Measured properties

| formula | magnetic order, experimental |
|---|---|
| TlCo2Se2 (I4/mmm, ThCr2Si2 type, helical along c, below 85 K) | antiferromagnetic |
| BiMn2O5 | antiferromagnetic |